By experiment, one obtains for Pd0.99902Co0.00098 a Curie temperature of 0.79 K.
Measurements on Cr0.09Co0.91S2 yield a Curie temperature of 210 K.
By experiment, one obtains for Gd0.287Dy0.713 a Curie temperature of 165 K.
Measurements on Y2.52Gd0.44La0.04Ga0.99Fe4.01O12 (film, garnet) yield a Curie temperature of 399 K.
By experiment, one obtains for MnFe2O4 (Fd-3m, inverse spinel, approximate) a Curie temperature of 580 K.
Measurements on Co2B yield a Curie temperature of 433 K.
By experiment, one obtains for FeSO4 (γ) a Curie temperature of 19.5 K.
Measurements on La0.7Sr0.3MnO3 (rhombohedral perovskite) yield a Curie temperature of 380 K.
Measurements on Nd2Mo2O7 (α-pyrochlore) yield a Curie temperature of 90 K.
By experiment, one obtains for GdCo2 (Fd-3m, C15 cubic Laves) a Curie temperature of 400 K.
By experiment, one obtains for La4Ba2Cu2O10 (polycrystal, approximate value) a Curie temperature of 5 K.
Measurements on Dy (P63/mmc, α-cph, from antiferromagnetic state) yield a Curie temperature of 89 K.
Measurements on Ce0.6Nd0.4Al2 (in 19 kOe field) yield a Curie temperature of 27 K.
By experiment, one obtains for Ce1.5Nd1.5Al (polycrystal, approximate, from resistivity drop) a Curie temperature of 24 K.
By experiment, one obtains for GdFeSi (P4/nmm, PbFCl type) a Curie temperature of 135 K.
Measurements on La0.83Sr0.17Mn0.975Ga0.025O3 (ceramic, rhombohedral, as-sintered, oxygen excess (O3+γ)) yield a Curie temperature of 225 K.
By experiment, one obtains for Co2MnAl a Curie temperature of 693 K.
By experiment, one obtains for Ga0.95Mn0.05As (film, approximate, grown by molecular beam epitaxy) a Curie temperature of 110 K.
Measurements on TbFe10Cr2 (I4/mmm, ThMn12 type) yield a Curie temperature of 525 K.
Measurements on MnSb yield a Curie temperature of 587 K.
By experiment, one obtains for Ba5Ti3Mg2Fe12O31 a Curie temperature of 391 K.
Measurements on Gd5Si2Ge2 (first-order magnetostructural transition, monoclinic paramagnetic to orthorhombic ferromagnetic) yield a Curie temperature of 276 K.
Measurements on Sr2FeReO6 (I4/m, double perovskite, 83-85% B-site order) yield a Curie temperature of 419 K.
By experiment, one obtains for La0.6667Sr0.3333MnO3 a Curie temperature of 361 K.
By experiment, one obtains for SmCo4BH2.5 a Curie temperature of 181 K.
Measurements on Sm3Fe5O12 (garnet) yield a Curie temperature of 573.4 K.
By experiment, one obtains for Er0.4Ho0.6Rh4B4 (reentrant superconductor, zero field) a Curie temperature of 3.5 K.
Measurements on Mn3O4 (body-centred tetragonal) yield a Curie temperature of 42 K.
By experiment, one obtains for Ho (P63/mmc, hcp, transition from helical antiferromagnetic to conical ferromagnetic state) a Curie temperature of 20 K.
By experiment, one obtains for Er1.2Pr0.8Co13Fe4 a Curie temperature of 1170 K.
By experiment, one obtains for Fe (Im-3m, bcc α) a Curie temperature of 1045 K.
By experiment, one obtains for Ho0.5Nd0.5Al2 (in a field of 19 kOe) a Curie temperature of 51 K.